formula	refractive index (lab-measured)
NaI (at 410 nm, Tl-doped, at emission peak)	1.85
Ca2B6O11(H2O)13 (at 589 nm, inyoite, middle principal value)	1.505
HgS (long-wavelength limit, n infinity)	2.512
SrTiO3 (at 643.847 nm, cubic)	2.3837
Si (film, evaporated film, representative value)	3.5
TlAlSiO4 (at 589 nm, least principal value)	1.755
Y3Al5O12 (at 1064 nm)	1.83
Al2SiO4F2 (at 589 nm, topaz, middle principal value)	1.609
Hg2Cl2 (at 535 nm, calomel, along c)	2.7129
Y2O3 (film, at 9000 nm, e-beam evaporated)	1.69
H2O (at 520 nm, ice)	1.311
InN	2.9
Zn(NH3)2Br2 (at 589 nm, greatest principal value)	1.7072
CaCO3 (at 589.3 nm, in the basal plane, 300 K)	1.658
KUO2AsO4(H2O)4 (at 589 nm, least principal value)	1.57
Mg0.82Fe1.18SiO4 (Pnma, at 589 nm, olivine, natural mineral, minor Mn and Ca, least principal value)	1.752
NaClO3 (cubic)	1.513
InP (at 5000 nm, 300 K)	3.08
HgS (at 671 nm, vermilion (hexagonal), artificial, along c)	3.14
Na2Zr(PO4)(CO3)(OH)(H2O)2 (C2/m, at 589 nm, voggite, greatest principal value)	1.622
Ba2NaNb5O15 (at 532 nm, orthorhombic, least principal value, 303 K)	2.256
(NH4)2Mn(SO4)2(H2O)6 (at 589 nm, monoclinic, middle principal value)	1.484
CaF2 (at 7000 nm)	1.368
AlAs (F-43m, at 573 nm, zincblende)	3.178